Measured properties

Measurements on Cu0.47Ni0.53 (film, sputtered layer in Nb junctions, low temperature (Nb superconducting)) yield a resistivity of 62 μΩ cm.